Laboratory data

Th (fcc, 298 K) by measurement -> unit cell a = 5.07 Å
La2S3 (cubic, Ce2S3 type) by measurement -> unit cell a = 8.71 Å